Reported measurements

compound	refractive index (experimental)
BaCl2 (at 589 nm, α, monoclinic, greatest principal value)	1.7
KAlSi3O8 (P-1, at 589 nm, microcline, middle principal value)	1.5
MgAl2O4 (Fd-3m, at 589 nm, spinel)	1.7
Fe2(SO4)3(H2O)7 (at 589 nm, middle principal value)	1.6
Pb5(VO4)3Cl (at 589 nm, vanadinite, in the basal plane)	2.4
Cs2SeO4 (at 656 nm, greatest principal value)	1.6
ZrO2 (film, at 550 nm)	2
MnCO3 (at 589 nm, in the basal plane)	1.8
(NH4)4CdCl6 (at 589 nm, along c, 298 K)	1.6
YF3 (film, at 300 nm)	1.6
KGd(WO4)2 (C2/c, at 1027 nm, Yb-doped, greatest principal value)	2.1
SrPt(CN)4(H2O)5 (at 589 nm, middle principal value)	1.6
CaMgSi2O6 (C2/c, at 589 nm, diopside, synthetic end-member, middle principal value)	1.7
NaCa4Si8O20F(H2O)8 (at 589 nm, natroapophyllite, middle principal value)	1.5
MgAlBO4 (at 589 nm, greatest principal value)	1.7
As5Ge35S60 (amorphous, film, at 1550 nm, as-deposited, normal-incidence evaporation)	2.4